Measured properties

formula	Curie temperature (lab-measured) [K]
Nd0.5Sr0.5MnO3 (approximate; charge-ordered below about 160 K)	250